Reported measurements

| formula | density [g/cm³], measured |
|---|---|
| Ti3Al (close-packed hexagonal) | 4.2 |
| Na2Fe5Si8O22(OH)2 (C2/m, riebeckite) | 3.4 |
| NbN (cubic, theoretical (X-ray) density) | 8.36 |
| Ti5Si3 (hexagonal) | 4.32 |
| CdSe (hexagonal) | 5.67 |
| Pr2O2SO4 | 5.86 |
| Fe3Al2(SiO4)3 (Ia-3d, almandine, specific gravity) | 4.3 |
| ICl3 (P-1, 233 K) | 3.203 |
| IBr | 4.4 |
| ZnSO4(H2O)1 (monoclinic) | 3.195 |
| Ta2N (hexagonal close-packed) | 15.86 |
| Cu2GeTe3 (ZnS type) | 6.11 |
| Al (typical engineering figure) | 2.72 |
| Ca2Fe5(Si8O22)(OH)2 (ferro-actinolite) | 3.51 |
| C (P63/mmc, graphite 2H) | 2.255 |
| PCl5 (tetragonal) | 2.11 |
| BaFeSi4O10 (P4/ncc, gillespite, calculated from cell) | 3.404 |
| K2Cd(CN)4 | 1.824 |
| U2O5 (orthorhombic) | 8.351 |
| Ca3SiO5 | 3.15 |
| Cu0.52Ni0.48 (constantan, 54 wt% Cu, 46 wt% Ni) | 8.89 |
| Fe (Armco iron, commercial purity) | 7.87 |
| Sn (cubic) | 5.8 |
| Al6Si2O13 (ceramic, mullite, theoretical density) | 3.1 |
| Cs2O (R-3m, CdCl2 type) | 4.69 |
| Pb7Bi4Se13 (monoclinic, calculated from X-ray cell, 100 K) | 8.06 |
| SiC (cubic, 298 K) | 3.2 |
| Sn (293 K) | 7.2994 |
| Cu2S (chalcocite, approximate specific gravity of mineral) | 5.65 |
| Mg3(PO4)2 (farringtonite, calculated from unit cell) | 2.76 |
| U (Im-3m, γ, bcc, 1123 K) | 17.85 |
| K2S2O8 | 2.5 |